The accepted value for the band gap of In0.7Ga0.3As is 0.58 eV.

For mercury gallium sulfide (HgGa2S4), the band gap is 2.84 eV.